Measured properties

| formula | static permittivity, experimental |
|---|---|
| HfO2 (stabilized with 15% yttria, 298 K) | 22 |
| CaGa6Al6O19 (hexagonal) | 18.2 |
| Ba0.5Sr0.5TiO3 (film, at 1 MHz, zero bias, 0.5 um c-axis oriented film on LaAlO3, 300 K) | 1430 |
| BiFeO3 (combustion-synthesised material) | 46 |
| SiO2 (amorphous, 298 K) | 3.78 |
| Ba3.6Sr0.9Nd9Ti18O54 (ceramic, near 3 GHz) | 86.7 |
| MgNb2O6 (ceramic, at 1 kHz) | 23 |
| Ba3MgTa2O9 (ceramic, complex perovskite, microwave frequency) | 25 |
| ZnO (hexagonal, point group 6mm, along 39° from c) | 8.6 |
| CoO (100 Hz to 100 MHz, 300 K) | 12.9 |
| LiNbO3 (clamped (constant strain), in the basal plane) | 43.9 |
| HfO2 (film, tetragonal, approximate, doped with 10 at% Er or Dy) | 28 |
| Ba3(VO4)2 (ceramic, at microwave frequency) | 11 |
| BN (hexagonal, approximate) | 5 |
| MgF2 (at 0.1-40 MHz, in the basal plane) | 5.45 |
| NiSO4(H2O)6 (α, along c) | 6.3 |
| GaAs (298 K) | 12.85 |
| K3Li2Ta3.5Nb1.5O15 (along c, 298 K) | 30000 |
| PbTiO3 (film, sputtered on Pt at 575 C, 298 K) | 97 |
| Ca5Ta2TiO12 (ceramic, microwave, 0.1 wt% 2MgO-Al2O3-5SiO2 glass added) | 38 |
| InAs (labelled high frequency) | 14.6 |
| K0.47Na0.47Li0.06NbO3 (ceramic, at 10 kHz, sintered ceramic) | 530 |
| HgSe | 23 |
| Al2O3 (α (sapphire), at 1 MHz, in the basal plane, 298 K) | 9.3 |
| PbTiO3 (film, perovskite, polycrystalline, sputtered on Pt at 575 °C, 298 K) | 97 |
| Si3N4 (ceramic, commercial sintered substrate) | 9 |
| CdS (constant stress, at 10 kHz, along c, 298 K) | 10.33 |
| Pb0.475Ca0.475Nd0.05Fe0.5Nb0.5O3 (ceramic, microwave) | 100 |
| Bi0.38Sc0.38Pb0.62Ti0.62O3 (ceramic, rhombohedral perovskite, ε33, constant stress) | 900 |
| BaTiO3 (constant stress, [111]-poled multidomain, 13.3 um domains, along [111], 298 K) | 2087 |
| TiO2 (P42/mnm, ceramic, rutile, 10 kHz to 1 MHz, 298 K) | 100 |
| (Bi1.5Zn0.5)(Zn0.5Nb1.5)O7 (Fd-3m, film, cubic pyrochlore, sol-gel film fired at 600 °C) | 105 |